{"formula": "KMg3AlSi3O10(OH)2 (phlogopite, displacement along [100]; density 2.82 g/cm3, along [010])", "source": "lab-measured", "transverse speed of sound [km/s]": 5.19}
{"formula": "Ce", "source": "lab-measured", "transverse speed of sound [km/s]": 1.34}
{"formula": "BeO (P63mc, polycrystal, bromellite, 298 K)", "source": "lab-measured", "transverse speed of sound [km/s]": 7.345}
{"formula": "KBr (Fm-3m, rock salt, Hill average of single-crystal constants, 300 K)", "source": "lab-measured", "transverse speed of sound [km/s]": 1.696}
{"formula": "MgF2 (tetragonal, polarised along [110], along c, 293 K)", "source": "lab-measured", "transverse speed of sound [km/s]": 4.16}
{"formula": "LiGaO2 (along a)", "source": "lab-measured", "transverse speed of sound [km/s]": 3.31}
{"formula": "KCl (Fm-3m, rock salt, Hill average of single-crystal elastic constants, 297 K)", "source": "lab-measured", "transverse speed of sound [km/s]": 2.183}
{"formula": "Th", "source": "lab-measured", "transverse speed of sound [km/s]": 1.6}
{"formula": "C60 (fcc fullerite)", "source": "lab-measured", "transverse speed of sound [km/s]": 2.1}
{"formula": "Mg2SiO4 (forsterite, displacement along [100], along [010])", "source": "lab-measured", "transverse speed of sound [km/s]": 5.01}
{"formula": "La1.8Sr0.2CuO4 (ceramic, 300 K)", "source": "lab-measured", "transverse speed of sound [km/s]": 3.2}
{"formula": "Zn4Si2O7(OH)2(H2O) (Imm2, hemimorphite, isotropic aggregate, Hashin-Shtrikman average from single-crystal moduli, 298 K)", "source": "lab-measured", "transverse speed of sound [km/s]": 2.77}